Values from experiment

Experiments find that Hf (enthalpy of atomisation at 298 K, not 0 K, 298 K) has a cohesive energy of 618.4 kJ/mol.

Experiment gives Hf (standard enthalpy of atomisation, 298 K) a cohesive energy of 619 kJ/mol.

Experiments find that Na (atomisation energy of the solid) has a cohesive energy of 109 kJ/mol.

Experiments find that La (standard enthalpy of atomisation) has a cohesive energy of 431 kJ/mol.

Experiments find that Yb (enthalpy of atomisation) has a cohesive energy of 152.3 kJ/mol.

Experiment gives Ta (heat of atomisation) a cohesive energy of 782 kJ/mol.

Experiments find that As (atomisation enthalpy at 25 C, 298 K) has a cohesive energy of 302.5 kJ/mol.

Experiments find that Ba (standard enthalpy of atomisation, not 0 K, 298 K) has a cohesive energy of 177.8 kJ/mol.

Experiments find that Y (heat of sublimation) has a cohesive energy of 425 kJ/mol.

Experiments find that MnS (atomisation enthalpy at 298 K, 298.15 K) has a cohesive energy of 773.7 kJ/mol.

Experiments find that Tm (atomisation enthalpy at 298 K, from standard state, 298 K) has a cohesive energy of 247.3 kJ/mol.

Experiments find that Ga (atomisation enthalpy at 298 K, 298 K) has a cohesive energy of 254 kJ/mol.

Experiments find that Co (enthalpy of atomization at room temperature, 298 K) has a cohesive energy of 426 kJ/mol.

Experiment gives Ne (solid, approximate, latent heat of melting plus vaporization) a cohesive energy of 2.1 kJ/mol.

Experiment gives Li (enthalpy of atomisation at 298 K, not 0 K, 298 K) a cohesive energy of 161.5 kJ/mol.

Experiment gives Pt (standard enthalpy of atomisation, 298 K) a cohesive energy of 565 kJ/mol.

Experiment gives Mg (enthalpy of sublimation or atomization) a cohesive energy of 150 kJ/mol.

Experiments find that C (graphite, 0 K) has a cohesive energy of 711 kJ/mol.

Experiments find that Tl (standard enthalpy of atomization at 298 K, 298 K) has a cohesive energy of 186 kJ/mol.

Experiments find that Sr (atomization enthalpy at 25 C, 298 K) has a cohesive energy of 163.6 kJ/mol.

Experiments find that Rb (enthalpy of sublimation at 25 C, 298 K) has a cohesive energy of 87.5 kJ/mol.

Experiments find that Sc (enthalpy of formation of monatomic gas) has a cohesive energy of 376 kJ/mol.

Experiment gives Bi (standard enthalpy of atomization at 298 K, 298 K) a cohesive energy of 210 kJ/mol.

Experiment gives Ag (standard enthalpy of atomization) a cohesive energy of 284.9 kJ/mol.